- BeF2 (at 589 nm, coesite-like): refractive index (lab-measured) 1.345
- MnZn2(OH)2SiO4 (P21/c, at 589 nm, hodgkinsonite, least principal value): refractive index (lab-measured) 1.72
- SiO2 (at 589 nm, coesite, middle principal value): refractive index (lab-measured) 1.596
- MgAl2O4 (Fd-3m, at 436 nm, spinel): refractive index (lab-measured) 1.7322
- CaMgSi2O6 (C2/c, at 656.3 nm, diopside, natural crystal from Ala, not iron-free, greatest principal value): refractive index (lab-measured) 1.6962
- CuUO4(H2O)2 (at 589 nm, vandenbrandeite, least principal value): refractive index (lab-measured) 1.77
- Be3Al2Si6O18 (P6/mcc, at 589 nm, beryl, natural heliodor, 0.64 wt% Fe2O3, alkali-free, in the basal plane): refractive index (lab-measured) 1.578
- NH4NO3 (at 589 nm, ammonia-niter, orthorhombic, middle principal value): refractive index (lab-measured) 1.611
- Rh (film, at 1500 nm, indicative, varies with preparation): refractive index (lab-measured) 3.636
- GaAs (near bandgap wavelength, 298 K): refractive index (lab-measured) 3.65
- RbH2AsO4 (wavelength within 546-633 nm, along c): refractive index (lab-measured) 1.52
- Si (typical value): refractive index (lab-measured) 3.5
- Ca2BaSi3O9 (at 589 nm, in the basal plane): refractive index (lab-measured) 1.681
- Mg3Pr2(NO3)12(H2O)24 (at 589 nm, hexagonal, along c): refractive index (lab-measured) 1.5182
- KAl2(PO4)2OH(H2O)2 (at 589 nm, orthorhombic, least principal value): refractive index (lab-measured) 1.536
- Rb2SnCl6 (at 589 nm): refractive index (lab-measured) 1.658
- Sm2(SO4)3(H2O)8 (at 589 nm, single value): refractive index (lab-measured) 1.55
- Yb2O3 (at 589 nm, C-type): refractive index (lab-measured) 1.947
- CaSO4(H2O)2 (at 486 nm, gypsum, middle principal value, 378 K): refractive index (lab-measured) 1.5243
- Al (film, at 546 nm): refractive index (lab-measured) 0.82
- MgF2 (polycrystal, at 587.6 nm, hot-pressed, Irtran 1): refractive index (lab-measured) 1.389
- BaCa(CO3)2 (P21/m, at 589 nm, barytocalcite, middle principal value): refractive index (lab-measured) 1.684
- CaHPO4(H2O)2 (at 589 nm, brushite): refractive index (lab-measured) 1.5
- KLiMg2Si4O10F2 (at 589 nm, taeniolite, middle principal value): refractive index (lab-measured) 1.57
- SrSO4 (at 589 nm, celestite): refractive index (lab-measured) 1.6237
- Ca3Al2(SiO4)3 (at 589 nm, grossular garnet, natural hessonite variety, typical value): refractive index (lab-measured) 1.743
- NaCl (visible light): refractive index (lab-measured) 1.5443
- Ca12Al2Si18O33(OH)36 (at 589 nm, tacharanite, perpendicular to fibre, natural sample, along perpendicular to b): refractive index (lab-measured) 1.525
- Al2Si2O5(OH)4 (at 589 nm, kaolinite): refractive index (lab-measured) 1.56
- NaMg3Cr6(BO3)3Si6O18(OH)4 (at 589 nm, chromdravite (tourmaline), in the basal plane): refractive index (lab-measured) 1.778
- FeO(OH) (at 589 nm, goethite, middle principal value): refractive index (lab-measured) 2.39
- AgI (P63mc, at 589 nm, iodyrite, in the basal plane): refractive index (lab-measured) 2.21